composition & method & density [g/cm³] \\
\hline
NaBr (300 K) & experiment & 3.2 \\
Cu2Pb5(SO4)3(CO3)(OH)6 (Pmn21, caledonite, measured specific gravity) & experiment & 5.8 \\
NH4VO3 & experiment & 2.3 \\
Na3NbO4 (monoclinic) & experiment & 3.8 \\
Ge (grey-white) & experiment & 5.3 \\
TiO2 (P42/mnm, rutile) & experiment & 4.3 \\
CsN3 (approximate) & experiment & 3.5 \\
Cd(ReO4)2(H2O)2 & experiment & 5 \\